Ti3AlC2 (polycrystal, fine-grained) by measurement -> Vickers hardness 3.46 GPa
C (Fd-3m, diamond, natural diamond, approximate value) by measurement -> Vickers hardness 100 GPa
MoC (γ, hexagonal) by measurement -> Vickers hardness 18 GPa
Al23O27N5 (ceramic, γ-AlON (spinel), HV10, hot pressed at 1850 C, 0.5 wt% Y2O3 additive, 3.67 g/cm3) by measurement -> Vickers hardness 14.97 GPa
Al2O3 (ceramic, grain size 0.35 um, 100% dense, 25 N load) by measurement -> Vickers hardness 20 GPa
Ga2O3 (C2/m, (001) face, β) by measurement -> Vickers hardness 10.3 GPa
MgAl2O4 (Fd-3m, ceramic, spinel, spark plasma sintered at 1400 C) by measurement -> Vickers hardness 15.1 GPa
Al23O27N5 (ceramic, γ-AlON (spinel), HV10, hot pressed at 1900 C, 0.5 wt% Y2O3 additive, 3.65 g/cm3) by measurement -> Vickers hardness 15.66 GPa
Al70Ni15Co15 (decagonal quasicrystal, labelled (b), meaning not explained, 298 K) by measurement -> Vickers hardness 9 GPa
SiC (F-43m, β) by measurement -> Vickers hardness 34 GPa
Si3N4 (P31c, (0001) face, α, basal plane, 298 K) by measurement -> Vickers hardness 25 GPa
Al2O3 (298 K) by measurement -> Vickers hardness 22.8 GPa